Values from experiment

Measurements on Cu2O (acceptor, ionisation energy, for Cu vacancy) yield a defect level above the valence band of 48.1 kJ/mol.